By experiment, one obtains for TiC (polycrystal, neutron irradiated, 10^18 n/cm2) a unit cell of a = 4.325 Å. Measurements on Ni12P5 (I4/m, LT, Ni12P5 type) yield a unit cell of a = 8.646 Å. By experiment, one obtains for Zr (α, hP2) a unit cell of a = 3.231 Å. Measurements on TbH2 (fcc) yield a unit cell of a = 5.246 Å. By experiment, one obtains for Cr3P (I-4, tetragonal) a unit cell of a = 9.13 Å, c = 4.56 Å. Measurements on Li5AlO4 (β) yield a unit cell of a = 6.42 Å, b = 6.3 Å, c = 4.62 Å. By experiment, one obtains for CaIrO3 (post-perovskite, 553 K) a unit cell of a = 3.15 Å, b = 9.893 Å, c = 7.315 Å. Measurements on NaB5O6(OH)4(H2O)3 (β) yield a unit cell of a = 11.097 Å, b = 16.435 Å, c = 13.786 Å. Measurements on KFe11O17 (P63/mmc, D5_6 type) yield a unit cell of a = 5.93 Å, c = 23.73 Å. By experiment, one obtains for Rh2Ga9 (Rh2Ga9 type) a unit cell of a = 6.401 Å, b = 6.394 Å, c = 8.752 Å. Measurements on Ni2Mn1.36In0.64 (Fm-3m, powder, L21, 298 K) yield a unit cell of a = 6.001 Å. Measurements on CdAl2S4 (tetragonal) yield a unit cell of c = 10.32 Å. By experiment, one obtains for Tb3Ge1.43Se7 (hexagonal) a unit cell of a = 10.274 Å, c = 6.074 Å. Measurements on SbNbO4 (α-Sb2O4 type (orthorhombic)) yield a unit cell of a = 5.561 Å, b = 4.939 Å, c = 11.81 Å. Measurements on Na6(Sb12O18)(SbSe3)2 (cetineite, formula omits disordered guest ions and water in channels) yield a unit cell of a = 14.423 Å, c = 5.565 Å. By experiment, one obtains for Fe2(PO4)(SO4)(OH)(H2O)6 (destinezite) a unit cell of a = 9.57 Å, b = 9.716 Å, c = 7.313 Å. Measurements on Ag2HgI4 (α, disordered zincblende type) yield a unit cell of a = 6.396 Å. Measurements on ZnMn3O7(H2O)3 (R-3, chalcophanite) yield a unit cell of a = 7.53 Å, c = 20.79 Å. By experiment, one obtains for CdTlP3O9 (benitoite type) a unit cell of a = 6.845 Å, c = 10.154 Å. Measurements on TiN (Fm-3m, powder, rock salt (B1)) yield a unit cell of a = 4.234 Å. Measurements on GaAs (As-rich crystal, 300 K) yield a unit cell of a = 5.653 Å. Measurements on SmNi0.37Ga1.63 (P63/mmc, CaIn2 type) yield a unit cell of a = 4.385 Å, c = 7.38 Å. Measurements on BaZnF4 (BaZnF4 type) yield a unit cell of a = 4.206 Å, b = 14.563 Å, c = 5.841 Å. Measurements on CuZn (β, cI2) yield a unit cell of a = 3 Å.